When SrMg2 is measured, the melting point is 680 °C.
Researchers measured CdBr2 (R-3m, rhombohedral) and found that its melting point is 568 °C.
Researchers measured CNCl and found that its melting point is -5.2 °C.
Researchers measured Fe3O4 and found that its melting point is 1587 °C.
When CsCl is measured, the melting point is 645 °C.
When MnP (congruent) is measured, the melting point is 1147 °C.
Researchers measured Bi2Te3 (tetradymite) and found that its melting point is 585 °C.
Researchers measured TlPO3 and found that its melting point is 438 °C.
When Pt is measured, the melting point is 1755 °C.
When NaMgF3 is measured, the melting point is 1020 °C.
Researchers measured AlCl3 (anhydrous) and found that its melting point is 192.4 °C.
Researchers measured Ti2O3 (hexagonal) and found that its melting point is 1842 °C.